Q: What Néel temperature has been measured for NpSn3?
A: 9 K.

Q: What Néel temperature has been measured for CeSb (Fm-3m, NaCl structure)?
A: 14.5 K.

Task: give the experimental result for Dy (P63/mmc, hcp, paramagnetic to helical transition).
Answer: Néel temperature 179 K

Task: give the experimental result for BiMn3Cr4O12 (A-site-ordered perovskite, Mn sublattice ordering, second lower transition).
Answer: Néel temperature 48 K